Fe3(PO4)2(H2O)8 (at 589 nm, vivianite, fresh, unoxidised, least principal value) | measured | refractive index 1.5788
ZnO (P63mc, at 589 nm, zincite, in the basal plane) | measured | refractive index 2.013
ZrSiO4 (zircon, approximate mean index) | measured | refractive index 1.97
HgS (at 762 nm, cinnabar, in the basal plane) | measured | refractive index 2.756
LiAlO2 (at 589 nm, in the basal plane) | measured | refractive index 1.624
BaAl2Si2O8 (P21/c, at 589 nm, paracelsian, middle principal value) | measured | refractive index 1.5824
Fe2SiO4 (at 589 nm, olivine, mean index) | measured | refractive index 1.865
Ca5(PO4)3(OH) (at 589 nm, hydroxylapatite, in the basal plane) | measured | refractive index 1.651
(CaSO4)2H2O (at 589 nm, bassanite, along c) | measured | refractive index 1.57
AlN (generally accepted value, visible wavelengths) | measured | refractive index 2.15
CdTe (at 27950 nm, cubic (-43m)) | measured | refractive index 2.53
Ca2Zn0.5Mg0.5(AsO4)2(H2O)2 (at 589 nm, gaitite, middle principal value) | measured | refractive index 1.707
In0.53Al0.11Ga0.36As (film, at 546.1 nm) | measured | refractive index 4.19
KMgCl3(H2O)6 (at 589 nm, carnallite, greatest principal value, 298 K) | measured | refractive index 1.494
Ca2B14O20(OH)6(H2O)5 (P21/c, at 589 nm, ginorite, middle principal value) | measured | refractive index 1.525
CoSeO4(H2O)6 (at 589 nm, monoclinic, middle principal value) | measured | refractive index 1.5225
MgCO3 (R-3c, at 589 nm, magnesite, along c) | measured | refractive index 1.51
Hg2SiO4 (at 589 nm, middle principal value) | measured | refractive index 1.89
ZnS (at 400 nm, α, in the basal plane, 298 K) | measured | refractive index 2.56
Al2OH(PO4)SO4(H2O)9 (at 589 nm, greatest principal value) | measured | refractive index 1.499
YVO4 (at 1064 nm, in the basal plane, 300 K) | measured | refractive index 1.958
NH4HF2 (at 589 nm, solid, anisotropic crystal) | measured | refractive index 1.39
ZnS (at 30.4 nm) | measured | refractive index 0.93
Si3N4 (amorphous, at 700 nm) | measured | refractive index 2.013
Tl2Mn(SO4)2(H2O)6 (P21/c, at 656.3 nm, schönite type, least principal value, 298 K) | measured | refractive index 1.5826
NaNO2 (at 1064 nm, orthorhombic, least principal value) | measured | refractive index 1.3353
GaAs (F-43m, zincblende, 300 K) | measured | refractive index 3.655
Cs2Fe(SO4)2(H2O)6 (at 434 nm, greatest principal value) | measured | refractive index 1.5198
Mg3B7O13Cl (at 589 nm, greatest principal value) | measured | refractive index 1.673
Bi5Fe3O9(TeO3)(TeO4)2(H2O)9 (at 589 nm, yecoraite, along c) | measured | refractive index 1.824
GaAs (at 413.3 nm) | measured | refractive index 4.51
ZrSiO4 (at 589 nm, zircon, high (crystalline) zircon, along c) | measured | refractive index 1.99